Reported measurements

| compound | solid solubility [per cm³], measured |
|---|---|
| Ge (maximum, for B) | 5.5e+18 |
| Si (for Sb, 1080 K) | 3.1e+19 |
| Si (for In, 1273 K) | 3e+16 |
| Ge (moderately dislocated (~10^3 cm-2), high-purity, grown under hydrogen in SiO2 crucible, for Cu, 673 K) | 8.2e+11 |
| Si (for Cu) | 1.5e+18 |
| Si (for As, 1373 K) | 1.7e+21 |
| Si (for Sb, 1264 K) | 4.05e+19 |
| Si (maximum, for C) | 3.3e+17 |
| SiC (maximum, for Al) | 1e+21 |
| Ge (dislocation-free, for Cu, 673 K) | 4.8e+12 |
| Ge (maximum, for Tl, 1183 K) | 9e+18 |
| Si (intrinsic silicon, for Co, 973 K) | 4e+11 |
| Si (electrically active Ti, for Ti, 1373 K) | 4e+13 |
| SiC (solubility limit, for Ta) | 2e+17 |
| Si (maximum, for Fe) | 2e+16 |
| CdTe (maximum, for Cu, 1070 K) | 1.1e+20 |
| SiC (solubility limit, for W) | 2.5e+17 |
| SiC (P63mc, (0001) face, 6H, carbon face, for N, 2498 K) | 3e+20 |
| Si (for B, 1273 K) | 1.1e+20 |
| PbS (excess Pb over stoichiometry, approximate temperature, for Pb, 623 K) | 1.3e+18 |
| Si (some tabulated values extrapolated from lower temperatures, for Sb, 1473 K) | 6e+19 |
| Ge (maximum, for Te, 1123 K) | 7e+18 |
| InAs (Zn and S co-doped, Zn/S = 1:3, for Zn + S, 1173 K) | 1.15e+21 |
| SiC (grown by sublimation, for Be, 2773 K) | 7e+18 |